Experiments find that Bi2O3 (α) has a unit cell of a = 5.85 Å, b = 8.17 Å, c = 7.51 Å.
Experiment gives CuFe2(PO4)2(OH)2 (hentschelite) a unit cell of a = 7.27 Å, b = 7.79 Å, c = 6.98 Å.
Experiment gives CuInSe2 (F-43m, film, sphalerite, cubic sphalerite subcell, spray pyrolysis) a unit cell of a = 5.79 Å.
Experiment gives CsI3 (D0_16 type) a unit cell of a = 6.82 Å, b = 9.95 Å, c = 11.02 Å.
Experiments find that MgTe (P63mc, wurtzite, 300 K) has a unit cell of a = 4.53 Å, c = 7.41 Å.
Experiment gives Mg41Nd5 (I4/m, Mg41Ce5 type) a unit cell of c = 10.39 Å.
Experiments find that MnSe2 (cubic) has a unit cell of a = 6.43 Å.
Experiments find that Rh2O3 (III, orthorhombic Pbca) has a unit cell of a = 5.15 Å, b = 5.44 Å, c = 14.7 Å.
Experiments find that WS2 (P63/mmc, 2H) has a unit cell of a = 3.16 Å.
Experiment gives NdOI (P4/nmm, powder, PbFCl type) a unit cell of c = 9.2 Å.
Experiments find that Na6PuO6 (hexagonal) has a unit cell of a = 5.76 Å, c = 15.9 Å.
Experiments find that SiC (β) has a unit cell of a = 4.36 Å.